formula & method & bulk modulus [GPa] \\
\hline
MnFe2O4 (Fd-3m, spinel) & experiment & 185 \\
Sn & experiment & 52.3 \\
CuFeO2 (powder, delafossite, 3rd-order Birch-Murnaghan fit) & experiment & 156 \\
BaF2 (300 K) & experiment & 56.4 \\
Be2B (ceramic) & experiment & 126 \\
GeO2 (P42/mnm, rutile, isothermal, K' assumed 7) & experiment & 258 \\
LiNbO3 (isothermal) & experiment & 134 \\
Cu2O (powder, cuprite, isothermal) & experiment & 131 \\
Bi (trigonal, Reuss value from single-crystal elastic constants, 298 K) & experiment & 33.7 \\
Al & experiment & 72.1 \\
Na0.62WO3 (cubic, adiabatic, from single-crystal elastic constants, 508 K) & experiment & 219 \\
TiC (298 K) & experiment & 241 \\
CaMgSi2O6 (diopside, 300 K) & experiment & 114 \\
KCl (Fm-3m, NaCl structure, 298 K) & experiment & 18.19 \\
Nd (adiabatic, 293 K) & experiment & 32 \\
Al (representative value) & experiment & 70 \\
KAl(SeO4)2(H2O)12 (alum, from single-crystal elastic constants, 298 K) & experiment & 14.2 \\
K (low temperature) & experiment & 3.8 \\
La0.83Sr0.17MnO3 (zero field, below 285 K structural transition, 270 K) & experiment & 138 \\
NaAl3Si3O10(OH)2 (paragonite, K0' = 5.5) & experiment & 53 \\
Ag0.98Au0.02 (294 K) & experiment & 103.5 \\
ZnS (cubic, from single-crystal elastic constants, 298 K) & experiment & 76.7 \\
CaMg(CO3)2 (dolomite, isotropic polycrystalline average) & experiment & 94.9 \\
K2NaGaF6 & experiment & 51.3 \\
LiTaO3 (trigonal, Hill average of measured adiabatic single-crystal elastic constants, 298 K) & experiment & 126.36 \\
Ag (from single-crystal elastic constants, 800 K) & experiment & 91.8 \\
LiF & experiment & 66.5 \\
Th (80 K) & experiment & 58 \\
Ti0.716Al0.284 (P63/mmc, α2) & experiment & 131 \\
NH4Br (solid, from single-crystal elastic constants, cubic, 300 K) & experiment & 16.6 \\
Cu (annealed) & experiment & 137 \\
LiF (from single-crystal elastic constants, 292 K) & experiment & 69.4 \\